formula	saturation moment per atom (experimental) [μB]
Gd2Fe14B (at 1 T, 4.2 K)	1.05